Laboratory data

## Lu3Al5O12 (Ia-3d, at 633 nm, garnet)
Experimental results
refractive index: 1.8

## CaCO3 (at 589 nm, aragonite, greatest principal value)
Experimental results
refractive index: 1.7

## GaN (298 K)
Experimental results
refractive index: 2.5

## SiO (film, visible)
Experimental results
refractive index: 2

## RbClO4 (Pnma, at 589 nm, orthorhombic, greatest principal value)
Experimental results
refractive index: 1.5

## NaBrO3 (at 492 nm, cubic)
Experimental results
refractive index: 1.6

## Ni2(CO3)(OH)2(H2O) (at 589 nm, otwayite, along c)
Experimental results
refractive index: 1.6

## Ge (at 2100 nm, wavelength given as 2.0-2.2 um)
Experimental results
refractive index: 4.1

## LiTaO3 (wavelength within 546-633 nm, along c)
Experimental results
refractive index: 2.2

## Ca2Cu5Sb(AsO4)4(OH)6Cl(H2O)6 (C2/m, at 589 nm, richelsdorfite, least principal value)
Experimental results
refractive index: 1.7

## S (at 589 nm, optically biaxial crystal, greatest principal value)
Experimental results
refractive index: 2.2

## Co (at 230 nm)
Experimental results
refractive index: 1.1